According to lab measurements, TlBr (300 K) has an elastic constant C12 of 15 GPa.
According to lab measurements, W has an elastic constant C12 of 206 GPa.
According to lab measurements, (ZrO2)0.8448(Y2O3)0.1552 (cubic, 293 K) has an elastic constant C12 of 109 GPa.
In the laboratory, Pd (cubic, 298 K) shows an elastic constant C12 of 173 GPa.
In the laboratory, Ni2SiO4 (olivine, 298 K) shows an elastic constant C12 of 109 GPa.
According to lab measurements, Eu3Fe5O12 (garnet, 300 K) has an elastic constant C12 of 107 GPa.
In the laboratory, Pb (298 K) shows an elastic constant C12 of 41 GPa.
According to lab measurements, Li (78 K) has an elastic constant C12 of 12 GPa.